## V2O3 (metallic state)
Measured results
Curie-Weiss temperature: -600 K

## URu2Si2
Measured results
Curie-Weiss temperature: -65 K